Reported measurements

| composition | elastic constant C66 [GPa], measured |
|---|---|
| TiO2 (P42/mnm, rutile) | 188.6 |
| LiTaO3 (from (c11-c12)/2) | 98 |
| ZnO (Li-doped, high resistivity, 800 C annealed) | 44.5 |
| KH2PO4 (tetragonal, 293 K) | 6.8 |
| Al2SiO5 (sillimanite, 298 K) | 89.3 |
| Zr (hexagonal) | 36 |
| Mg0.845Fe0.152SiO3 (orthorhombic pyroxene, 298 K) | 78.5 |
| TeO2 (tetragonal) | 66 |
| Be (P63/mmc, hcp, 300 K) | 132.8 |
| Hf (P63/mmc, hcp, contains 4.1 mass% Zr, 73 K) | 57.2 |
| SiO2 (α-quartz, 373 K) | 41.2 |
| BaTiO3 (tetragonal, constant electric field, 298 K) | 113 |
| KAlSi3O8 (monoclinic, unique axis along z) | 23.8 |
| HgS (α (cinnabar)) | 13 |
| KNbO3 (orthorhombic) | 95.5 |
| CdS (ZnS structure) | 16.2 |
| Fe2SiO4 (fayalite, 298 K) | 57.3 |
| Na0.71Ca0.29Al1.29Si2.71O8 (plagioclase) | 34.3 |
| Li2B4O7 | 46 |
| Al2SiO4F2 (topaz, 298 K) | 131 |
| CdSe (P63mc, wurtzite) | 14.5 |
| Mg (hexagonal) | 18.77 |
| Ti (P63/mmc, hcp, 73 K) | 43.9 |
| ZnO (hexagonal, class 6mm) | 44.3 |